composition	unit cell (measured)
Cu0.22Cd0.78Ga0.22Se1.22 (cubic, homogeneity limit at 600 C, annealed)	a = 5.906 Å
NiS (millerite)	a = 9.61 Å, c = 3.148 Å
Ga2Se3 (F-43m, γ, zincblende)	a = 5.46 Å
Nb (cubic)	a = 3.3 Å
Gd2O3 (Ia-3, bixbyite)	a = 10.817 Å
CdSm2S4 (I-43d, Th3P4 type)	a = 8.62 Å
Ca0.89Na0.11FFeAs (P4/nmm)	a = 3.878 Å, c = 8.599 Å
PdTe2Cl12 (orthorhombic)	a = 9.76 Å, b = 7.24 Å, c = 11.11 Å
Mn11Sn3	a = 5.66 Å, c = 4.52 Å
TaB2 (P6/mmm, AlB2 type)	a = 3.098 Å, c = 3.241 Å
Sr(IO3)2 (α-Ba(IO3)2 type)	a = 12.995 Å, b = 7.899 Å, c = 8.072 Å
Bi2S3 (stibnite)	a = 11.15 Å, b = 11.3 Å, c = 3.981 Å
Os (P63/mmc, hcp, along c)	c = 4.319 Å
Dy2O3 (cubic)	a = 10.67 Å
LaOF (Fm-3m, CaF2 type)	a = 5.76 Å
DyFe10Si2 (I4/mmm, ThMn12 type)	a = 8.404 Å, c = 4.748 Å